| Compound | Eg (eV) |
|---|---|
| In4Se3 | 0.65 |
| CeIr2Si2 | 0 |